In the laboratory, Au4Al (P4132, A13) shows a unit cell of a = 6.92 Å. In the laboratory, Yb (Im-3m, β, bcc, high-temperature phase, stable above 1073 K) shows a unit cell of a = 4.44 Å. According to lab measurements, K2FeF5(H2O) (298 K) has a unit cell of a = 9.71 Å, b = 7.79 Å, c = 7.95 Å. In the laboratory, MgNiSb shows a unit cell of a = 6.04 Å. In the laboratory, CsNiCl3 (hexagonal) shows a unit cell of a = 7.18 Å, c = 5.93 Å. In the laboratory, Pb3Lu(PO4)3 (I-43d, powder, eulytite) shows a unit cell of a = 10.29 Å. In the laboratory, FeNb3Se10 shows a unit cell of b = 3.48 Å. According to lab measurements, Yb2(SO4)3(H2O)8 (monoclinic) has a unit cell of a = 18.1 Å, b = 6.65 Å, c = 13.41 Å. In the laboratory, PbClF (matlockite, tetragonal) shows a unit cell of a = 4.11 Å, c = 7.23 Å. According to lab measurements, CsHg4Ga5Se12 (trigonal) has a unit cell of a = 14.38 Å, c = 9.76 Å. In the laboratory, K1.4Sn2.2Bi7.4Se14 shows a unit cell of a = 17.4 Å, b = 4.21 Å, c = 21.23 Å. In the laboratory, YbF2 (Fm-3m, fluorite, nearest to 1:2 stoichiometry obtained, may contain some trifluoride) shows a unit cell of a = 5.57 Å. In the laboratory, Na3Mg3Al3Si7O22(OH)2 (nyböite) shows a unit cell of a = 9.66 Å, b = 17.75 Å, c = 5.3 Å. According to lab measurements, La1.85Sr0.15Cu0.975Zn0.025O4 (powder, tetragonal) has a unit cell of a = 3.78 Å, c = 13.22 Å. According to lab measurements, Be (Im-3m, β, bcc, high-temperature phase, above 1270 C) has a unit cell of a = 2.55 Å. According to lab measurements, Na2IrF6 (hexagonal cell) has a unit cell of a = 9.34 Å, c = 5.14 Å. According to lab measurements, NaTaO3 (E2_1 (perovskite type)) has a unit cell of a = 3.89 Å. According to lab measurements, NdTl (Pm-3m, CsCl type, 298 K) has a unit cell of a = 3.85 Å. In the laboratory, W2SiB (I4/mcm, tetragonal) shows a unit cell of a = 6.05 Å, c = 10.99 Å. In the laboratory, Co2C (Co2N type, orthorhombic) shows a unit cell of c = 4.37 Å. According to lab measurements, (NH4)(VO2)(HPO4) (α) has a unit cell of a = 6.83 Å, b = 9.23 Å, c = 8.82 Å. In the laboratory, ThS (cubic) shows a unit cell of a = 5.68 Å. In the laboratory, MoNi4 (β, tetragonal) shows a unit cell of a = 5.68 Å, c = 3.59 Å. In the laboratory, GdFe2 (Fd-3m, MgCu2 type (C15)) shows a unit cell of a = 7.39 Å. According to lab measurements, Li0.12Na0.88Ta0.05Nb0.95O3 (ceramic, orthorhombic P21ma, initial ceramic, coexisting with R3c phase) has a unit cell of a = 5.56 Å, b = 7.75 Å, c = 5.49 Å. According to lab measurements, LaOAgS (powder, tetragonal cell) has a unit cell of a = 4.07 Å, c = 9.1 Å. According to lab measurements, Ge0.9934Sn0.0066 has a unit cell of a = 5.66 Å. In the laboratory, LaSrCrO4 (K2NiF4 type) shows a unit cell of a = 3.84 Å. According to lab measurements, TmCrO3 (orthorhombic) has a unit cell of c = 7.5 Å. According to lab measurements, CsCl (Fm-3m, NaCl type, 843 K) has a unit cell of a = 7.1 Å. In the laboratory, LiH (rock-salt) shows a unit cell of a = 4.09 Å. In the laboratory, Eu (Im-3m, bcc, 78 K) shows a unit cell of a = 4.55 Å.